Values from experiment

Experiments find that EuF2 (Eu2+, against Eu2O3, for Eu, 77 K) has an isomer shift of -14.2 mm/s.